Values from experiment

## Si (double acceptor, substitutional, sensitizing center, hole ionization energy, for Zn)
Experimental results
defect level above the valence band: 0.6 eV

## Si (p-type, 1.5 MeV electron irradiation at 80 K, before warming; self-interstitial possibly loosely bound to divacancy, for divacancy)
Experimental results
defect level above the valence band: 0.19 eV

## SiC (acceptor, for Al)
Experimental results
defect level above the valence band: 0.25 eV

## Si (for Ti)
Experimental results
defect level above the valence band: 0.29 eV